compound & method & static permittivity \\
\hline
Sr3MgNb2O9 (ceramic, perovskite, 10.3 GHz, 2 mol% Mn added) & experiment & 33 \\
Hg0.8Cd0.2Te (zincblende, 4.2 K) & experiment & 19.5 \\
Ba2SmTaO6 (ceramic, microwave frequency) & experiment & 38 \\
Pb0.965La0.025Ti0.965Mn0.01O2.9525 (ceramic, tetragonal perovskite, poled ceramic, at 1 kHz, unclamped, along poling axis, along c, 298 K) & experiment & 170 \\
SrSnO3 (ceramic, perovskite, at 1 MHz, 293 K) & experiment & 18 \\
Ga0.1Al0.9PO4 (free, at 1 kHz, along a) & experiment & 6.18 \\
Ca0.7Nd0.3Ti0.7Al0.3O3 (ceramic, at microwave frequency) & experiment & 43.7 \\
Ta2O5 (amorphous) & experiment & 25 \\